As measured, ZnFe(OH)(SO4)2(H2O)7 (zincobotryogen) is found to have a unit cell of a = 10.517 Å, b = 17.847 Å, c = 7.133 Å.

CuZn5 (P63/mmc, ε, A3) was studied experimentally, and its unit cell equals a = 2.75 Å, c = 4.29 Å.

Nd2PbS4 (cubic) was studied experimentally, and its unit cell equals a = 8.632 Å.

CaAl2Si4O12(H2O)4 (laumontite) was studied experimentally, and its unit cell equals a = 14.9 Å, b = 13.17 Å, c = 7.5 Å.

Pb0.8Al1.6Si2.4O8 (I4/m, hollandite type) was studied experimentally, and its unit cell equals a = 9.414 Å, c = 2.75 Å.

CdK4(P3O9)2(H2O)2 was studied experimentally, and its unit cell equals a = 9.235 Å, b = 7.599 Å, c = 7.148 Å.

As measured, Co(OH)1.5Cl0.5 (α, CdI2 type) is found to have a unit cell of a = 3.22 Å.

LaAg0.36Au0.64Sb2 (powder) was studied experimentally, and its unit cell equals a = 4.42 Å, c = 10.572 Å.

As measured, AgI (F-43m, sphalerite) is found to have a unit cell of a = 6.502 Å.

Pb4MnFe(VO4)4(H2O)2 (brackebuschite) was studied experimentally, and its unit cell equals a = 8.92 Å, b = 6.16 Å, c = 7.69 Å.

Sr1.85Sm0.15FeMoO6 (I4/m, polycrystal, tetragonal double perovskite) was studied experimentally, and its unit cell equals a = 5.568 Å, c = 7.901 Å.

Ta11Ge4Te22 (orthorhombic) was studied experimentally, and its unit cell equals a = 6.44 Å.

Mn2Nd8Si6O26 (apatite) was studied experimentally, and its unit cell equals a = 9.47 Å, c = 6.91 Å.

ReO2 (monoclinic, MoO2 type) was studied experimentally, and its unit cell equals a = 5.562 Å, b = 4.848 Å, c = 5.561 Å.

As measured, Pr2Si2O7 (powder, type G (pseudo-orthorhombic, P21/n)) is found to have a unit cell of a = 5.405 Å, b = 8.674 Å, c = 12.996 Å.

As measured, CdIn6Se10 (hexagonal) is found to have a unit cell of a = 4.07 Å, c = 19.83 Å.

As measured, CuFe2(SO4)4(H2O)6 (ransomite) is found to have a unit cell of a = 4.811 Å, b = 16.217 Å, c = 10.403 Å.

As measured, Al2O3 (powder, standard reference powder, uncorrected for slight instrument miscalibration) is found to have a unit cell of a = 4.759 Å, c = 12.99 Å.

As measured, Ti0.9Zr0.1Mn2.1V0.8 (Laves phase) is found to have a unit cell of a = 4.842 Å, c = 7.961 Å.

As measured, PbCrO4 (crocoite) is found to have a unit cell of a = 7.11 Å, b = 7.41 Å, c = 6.81 Å.

As measured, DyCl2 (P4/n, SrBr2 type) is found to have a unit cell of a = 10.775 Å, c = 6.643 Å.

As measured, Pa (α, tetragonal) is found to have a unit cell of a = 3.931 Å, c = 3.236 Å.

CoSe2 (Pa-3) was studied experimentally, and its unit cell equals a = 5.859 Å.

As measured, K7Pa6F31 (R-3) is found to have a unit cell of a = 15.18 Å, c = 10.47 Å.